Experiments find that SiO2 (amorphous) has a Vickers hardness of 760 kgf/mm².
Experiment gives Mo2C (β) a Vickers hardness of 1499 kgf/mm².
Experiments find that HfN (microhardness) has a Vickers hardness of 2600 kgf/mm².
Experiments find that Ni (polycrystal, commercial purity) has a Vickers hardness of 130 kgf/mm².